Values from experiment

| composition | density [g/cm³], experimental |
|---|---|
| K3Na(SO4)2 (glaserite) | 2.7 |